{"formula": "As2S3 (monoclinic)", "source": "lab-measured", "melting point [°C]": 310}